Measured properties

composition & method & ordered moment [μB] \\
\hline
Fe0.5Pd0.5 (disordered fcc, approximate, for Pd) & experiment & 0.35 \\